Laboratory data

Sn (body-centred tetragonal) | experimental | shear modulus 19 GPa
Cu (polycrystal, averaged literature data, extrapolated to 0 K with empirical linear temperature law, 0 K) | experimental | shear modulus 50 GPa
H2O (ice) | experimental | shear modulus 3.6 GPa
SrSO4 (celestite, isotropic polycrystalline average) | experimental | shear modulus 21 GPa
PbMoO4 (I41/a, wulfenite, isotropic average, 298 K) | experimental | shear modulus 25 GPa
Ir (293 K) | experimental | shear modulus 208 GPa
MgSiO3 (perovskite, aggregate average) | experimental | shear modulus 177 GPa
Ni (polycrystal) | experimental | shear modulus 77 GPa
W (body-centered cubic) | experimental | shear modulus 153 GPa
KI | experimental | shear modulus 6 GPa
Al2O3 | experimental | shear modulus 162 GPa
W (isotropic average from single-crystal elastic constants, 473 K) | experimental | shear modulus 157 GPa
(PbS)1.18(TiS2)2 (polycrystal, textured, intralayer shear, from faster transverse mode, in the basal plane) | experimental | shear modulus 16 GPa
Ta2O5 (film, effective C44 of textured sputtered film) | experimental | shear modulus 58 GPa
MnO (polycrystal, cubic, 293 K) | experimental | shear modulus 66 GPa
V (293 K) | experimental | shear modulus 50 GPa
Hf (P63/mmc, hcp) | experimental | shear modulus 53 GPa
SrCO3 (Pnma, strontianite (aragonite type), aggregate from single-crystal stiffnesses, 298 K) | experimental | shear modulus 32 GPa
Fe2O3 (hematite, 298 K) | experimental | shear modulus 91 GPa
Pd77.5Ni6Si16.5 (amorphous, using estimated density, 298 K) | experimental | shear modulus 32 GPa
Si (along [111]) | experimental | shear modulus 58 GPa
Al2O3 (ceramic, cutting tool material) | experimental | shear modulus 147 GPa
Au (798 K) | experimental | shear modulus 17 GPa
Te | experimental | shear modulus 16 GPa
Zr | experimental | shear modulus 37 GPa
Mg2SiO4 (polycrystal, wadsleyite (β), hydrous with 0.73 wt% H2O, finite strain fit, 298 K) | experimental | shear modulus 102 GPa
RbCoF3 (Pm-3m, cubic perovskite, Hill average of single-crystal elastic constants, 295 K) | experimental | shear modulus 40 GPa
TiB2 (ceramic, typical polycrystalline ceramic, density 4.48 g/cm3) | experimental | shear modulus 238 GPa
SmS (Fm-3m, NaCl type, along [111]) | experimental | shear modulus 42 GPa
TiC0.97 (Fm-3m, rock-salt, average from single-crystal elastic constants, 300 K) | experimental | shear modulus 193 GPa
MgAl2O4 (Fd-3m, spinel, Hill average from single-crystal elastic constants, 298 K) | experimental | shear modulus 108 GPa
Cu (298 K) | experimental | shear modulus 45 GPa